## Bi (R-3m, α-As type)
Measured results
longitudinal speed of sound: 2300 m/s

## Ge2Sb2Te5 (film, fcc, 298 K)
Measured results
longitudinal speed of sound: 3190 m/s